Measured properties

compound, source, transverse speed of sound [km/s]
"Fe1.92Mg0.69Ca0.33Mn0.06Al2Si3O12 (Ia-3d, polycrystal, garnet, Hill average from single-crystal data)", lab-measured, 4.85
"W (isotropic average from single-crystal elastic constants, 473 K)", lab-measured, 2.86